Experiment gives SrFe12O19 (ceramic, magnetoplumbite) a Curie temperature of 463 °C.
Experiments find that Eu0.85Tm2.15Fe4.45Ga0.55O12 (film, garnet, approximate, nominal composition, LPE film on (111) GGG) has a Curie temperature of 215 °C.
Experiments find that Fe2O3 (γ (maghemite)) has a Curie temperature of 675 °C.
Experiment gives Fe2O3 (γ, maghaemite, defect inverse spinel, obtained by extrapolation, metastable phase) a Curie temperature of 675 °C.
Experiments find that NiFe1.5Sc0.5O4 has a Curie temperature of 450 °C.
Experiment gives Fe0.651Ni0.337Mo0.012 (2 wt% Mo, 34.5 wt% Ni, balance Fe; rolled and annealed) a Curie temperature of 160 °C.
Experiments find that SrFe12O19 (approximate, sintered ferrite magnets) has a Curie temperature of 450 °C.
Experiment gives NiMn0.02Fe0.8Al1.2O4 (polycrystal) a Curie temperature of 80 °C.
Experiments find that Fe2O3 (γ (maghemite), cubic, varies with treatment) has a Curie temperature of 675 °C.
Experiment gives Fe (α) a Curie temperature of 760 °C.
Experiment gives NiCr2O4 a Curie temperature of -195 °C.
Experiment gives Fe77Gd15B8 (amorphous, melt-spun) a Curie temperature of 293 °C.